Table 4. Band gap of some solids
Material	E_g (eV)
Na6Si3S8O	3.57
Ru2Si3 (orthorhombic)	1.08